Measured properties

Q: What monoclinic angle β has been measured for MgGeO3 (clinopyroxene)?
A: 101 °.

Task: give the experimental result for Mg2(B6O7(OH)6)2(H2O)9 (admontite).
Answer: monoclinic angle β 110 °

Task: give the experimental result for Ag2Cu6Pb25Bi26S68 (neyite).
Answer: monoclinic angle β 109 °

Task: give the experimental result for Mn3Ga4(H2O)6(PO4)6 (monoclinic).
Answer: monoclinic angle β 108 °

Task: give the experimental result for V6C5 (monoclinic, ordered carbon vacancies).
Answer: monoclinic angle β 109 °

Task: give the experimental result for Cu3(OH)2(CO3)2 (azurite, monoclinic).
Answer: monoclinic angle β 92 °

Q: What monoclinic angle β has been measured for RbTa(PO4)2?
A: 93 °.

Q: What monoclinic angle β has been measured for MnP4 (monoclinic 8-layer (8L), 298 K)?
A: 95 °.

Task: give the experimental result for (CaO)3(Al2O3)(CaHBO3)(H2O)11.5 (monoclinic 2M polytype).
Answer: monoclinic angle β 101 °

Q: What monoclinic angle β has been measured for CaHPO4(H2O)2 (brushite)?
A: 119 °.

Task: give the experimental result for GaTlSnS4 (α, monoclinic).
Answer: monoclinic angle β 95 °

Task: give the experimental result for K0.3Na0.7NbO3 (monoclinic perovskite, 273 K).
Answer: monoclinic angle β 90 °

Q: What monoclinic angle β has been measured for KFe3FeSi3O10(OH)2 (ferriannite, 298 K)?
A: 100 °.

Task: give the experimental result for TaFeTe4 (α, after heating to 450 °C, coexisting with β phase).
Answer: monoclinic angle β 111 °

Task: give the experimental result for Pb4Sb6S13 (robinsonite, I2/m setting).
Answer: monoclinic angle β 94 °

Q: What monoclinic angle β has been measured for NdK2(PO3)5?
A: 91 °.

Q: What monoclinic angle β has been measured for Ca3Si2O7 (rankinite)?
A: 120 °.

Task: give the experimental result for Cu2P2O7 (α).
Answer: monoclinic angle β 110 °

Task: give the experimental result for Li3In2(PO4)3 (β, monoclinic high-temperature modification).
Answer: monoclinic angle β 90 °

Task: give the experimental result for Tb2LiRuO6 (double perovskite).
Answer: monoclinic angle β 91 °

Task: give the experimental result for CaBePO4OH (hydroxylherderite).
Answer: monoclinic angle β 90 °

Task: give the experimental result for FeAsS (arsenopyrite).
Answer: monoclinic angle β 90 °

Task: give the experimental result for Ca2SiO4 (powder, β, P21/n setting, sintered at 1100 °C).
Answer: monoclinic angle β 94 °

Task: give the experimental result for BaBiO3 (monoclinic, 298 K).
Answer: monoclinic angle β 90 °

Task: give the experimental result for NaAlP2O7 (monoclinic).
Answer: monoclinic angle β 112 °

Task: give the experimental result for CuWO3F2.
Answer: monoclinic angle β 106 °

Q: What monoclinic angle β has been measured for Mn4K2P10O30(H2O)18?
A: 105 °.

Task: give the experimental result for LiYb(WO4)2.
Answer: monoclinic angle β 94 °

Q: What monoclinic angle β has been measured for Ag5Pb14Sb21S48 (fizélyite, monoclinic, alternative axis setting)?
A: 90 °.

Task: give the experimental result for CoRbPO4 (room-temperature form, NH4LiSO4-type framework).
Answer: monoclinic angle β 90 °

Task: give the experimental result for LiTlHPO3 (monoclinic).
Answer: monoclinic angle β 89 °

Q: What monoclinic angle β has been measured for La4B2N5 (monoclinic)?
A: 130 °.